Laboratory data

Bi (conductivity, 194 K) | lab-measured | resistivity 84 μΩ cm